Reported measurements

compound	standard entropy (lab-measured) [cal/(mol K)]
UGe (298 K)	21.6
TiC (S(298.15 K) - S(0 K), 298.15 K)	5.79
SiO2 (tridymite, 298.15 K)	10.483
NbOCl3 (298 K)	38
MgI2 (298 K)	31
Ag (298 K)	10.2
Ni (Fm-3m, fcc, 298 K)	7.14
La2(SeO4)3 (298 K)	81
Dy (300 K)	17.91
Cr5Si3 (298 K)	40.4
USi3 (298 K)	25.4
LiI(H2O)1 (298 K)	29.4
MgCl2	21.2
Na2Al2Si4O12 (crystalline, not glass, 298 K)	64.07
Ni0.4872Se0.5128 (NiAs type, S minus S0, zero-point entropy excluded, 298.15 K)	8.754
P (red, V, 298 K)	5.45
Ce2O3 (La2O3 type, 298 K)	36
NbC0.996 (S(298.15 K) - S(0 K), zero-point entropy not included, 298.15 K)	8.46
GdCl3 (S(298.15 K) - S(0), 298.15 K)	36.19
Ti3O5 (298 K)	30.92
TlI (298 K)	28.6
TaN (hexagonal, 298 K)	10.2
UO2(NO3)2 (298 K)	58
Ti2O3 (298 K)	18.8
Ce2O3 (298 K)	36
AlCl3 (298 K)	26.5
S (β, 298 K)	7.78
TeCl4 (298 K)	48
SrF2 (Fm-3m, CaF2 type, 298 K)	19.63
ZrS2 (298 K)	18.7
Au (298.15 K)	11.33
TiCl2 (298 K)	20.88